GeTe (Bi-doped) by measurement -> melting point 725 °C
Cs3ZrF7 by measurement -> melting point 784 °C
CaHfO3 by measurement -> melting point 2470 °C
Cu2GeTe3 by measurement -> melting point 492 °C
BN by measurement -> melting point 2730 °C
CaF2 (Eu-doped) by measurement -> melting point 1420 °C
CsClO3 by measurement -> melting point 342 °C
TeO2 (α (paratellurite)) by measurement -> melting point 733 °C
Ca3Si2O7 (rankinite, incongruent) by measurement -> melting point 1480 °C
PbSO4 (DTA peak temperature, gradual decomposition from 1000 C) by measurement -> melting point 1090 °C
Bi2O3 (δ (cubic, fluorite type)) by measurement -> melting point 824 °C
PoBr2 (approximate) by measurement -> melting point 275 °C
Zr (β) by measurement -> melting point 1850 °C
SnFeSe2 (incongruent) by measurement -> melting point 780 °C
PdCl2 by measurement -> melting point 680 °C
Cr2O3 (rhombohedral) by measurement -> melting point 2400 °C